Experimental results

- W (approximate value): Young's modulus (lab-measured) 400 GPa
- H2O (polycrystal, ice, dynamic, fresh-water ice, T is air temperature, 238 K): Young's modulus (lab-measured) 10.9 GPa
- SiO2 (amorphous, vitreous silica, under 100 ppm water, 873 K): Young's modulus (lab-measured) 78.7 GPa
- Nb2SnC (polycrystal): Young's modulus (lab-measured) 216 GPa